Reported measurements

By experiment, one obtains for CuCrMnO4 a Curie temperature of 45 K.

Measurements on Sr2FeReO6 (double perovskite) yield a Curie temperature of 405 K.

By experiment, one obtains for Ga0.875Mn0.125As (film, zincblende, optimized annealed thin film, nominal Mn doping) a Curie temperature of 185 K.

Measurements on YFe12 (I4/mmm, powder, ThMn12 type) yield a Curie temperature of 485 K.

Measurements on LaMg0.8Ni0.2FeO4 (Pnma, powder, CaFe2O4 type) yield a Curie temperature of 646 K.

By experiment, one obtains for In0.88Mn0.12As (approximate value and composition) a Curie temperature of 90 K.

By experiment, one obtains for Nd0.651Y0.049Sr0.3MnO3 a Curie temperature of 170 K.

By experiment, one obtains for TmCo2B2C (approximate value) a Curie temperature of 1 K.

By experiment, one obtains for VOSO4 (α, approximate, ferrimagnetic) a Curie temperature of 4.2 K.

Measurements on Mn0.040Ga0.960As (film) yield a Curie temperature of 62 K.

By experiment, one obtains for SmMn2Si2 (I4/mmm, polycrystal, ThCr2Si2 type, approximate, transition from antiferromagnetic to ferromagnetic on cooling) a Curie temperature of 35 K.

Measurements on MnAlGe (P4/nmm, Cu2Sb type) yield a Curie temperature of 503 K.